Reported measurements

- CrN (NaCl type): magnetic order (experimental) antiferromagnetic
- Fe2O3 (α, weak canted ferromagnetism between 263 K and the Néel temperature): magnetic order (experimental) antiferromagnetic
- FeMn (Fm-3m, fcc, four noncollinear sublattices): magnetic order (experimental) antiferromagnetic
- Pt3Mn (Pm-3m, Cu3Au type, atomically ordered): magnetic order (experimental) ferromagnetic
- ErRh4B4 (easy plane): magnetic order (experimental) ferromagnetic
- MnCrF5: magnetic order (experimental) antiferromagnetic
- NiPdF6 (R-3, LiSbF6 type): magnetic order (experimental) ferromagnetic
- MnS (F-43m, β (B3)): magnetic order (experimental) antiferromagnetic
- Gd: magnetic order (experimental) ferromagnetic
- RbFe3(SO4)2(OH)6 (R-3m, jarosite, 120 degree q=0 type structure): magnetic order (experimental) antiferromagnetic
- MnO2: magnetic order (experimental) antiferromagnetic
- Fe3GeTe2 (itinerant, metallic): magnetic order (experimental) ferromagnetic
- CrTe: magnetic order (experimental) ferromagnetic
- FeO (type 2 ordering): magnetic order (experimental) antiferromagnetic
- Fe3GeTe2 (monolayer, out-of-plane easy axis): magnetic order (experimental) ferromagnetic
- Dy(OH)3: magnetic order (experimental) ferromagnetic
- UPd2Al3 (hexagonal): magnetic order (experimental) antiferromagnetic
- TmPt2Al3 (polycrystal, YPt2Al3 type): magnetic order (experimental) ferromagnetic
- Mn1.80Co0.20Sb (P4/nmm, Cu2Sb type, below exchange inversion, ferrimagnetic above): magnetic order (experimental) antiferromagnetic
- Mn1.85Co0.15Sb (ferrimagnetic above about 117 K): magnetic order (experimental) antiferromagnetic
- Nd(Co0.78Fe0.22)9Si2 (I41/amd, polycrystal, BaCd11-derived tetragonal): magnetic order (experimental) ferromagnetic
- Gd0.64Y0.36 (zero field, no spiral phase): magnetic order (experimental) ferromagnetic
- ErCo2B2 (I4/mmm, ThCr2Si2 type): magnetic order (experimental) antiferromagnetic
- HoFeO3 (Pnma, with weak ferromagnetic moment): magnetic order (experimental) antiferromagnetic
- BaVS3: magnetic order (experimental) antiferromagnetic
- Ni53Mn23.5Ga23.5 (polycrystal, 7M modulated martensite): magnetic order (experimental) ferromagnetic
- Cr (cubic, sinusoidal): magnetic order (experimental) antiferromagnetic
- NiMnF6 (ordered VF3 type): magnetic order (experimental) ferromagnetic
- FeV (Pm-3m, CsCl type): magnetic order (experimental) ferromagnetic
- CsDy(MoO4)2 (ferromagnetic along c, antiferromagnetic along a): magnetic order (experimental) antiferromagnetic
- Fe2O3 (R-3c, hematite (alpha, corundum structure), canted above the Morin transition at 260 K): magnetic order (experimental) antiferromagnetic
- Fe2O3 (γ, bulk, collinear): magnetic order (experimental) ferrimagnetic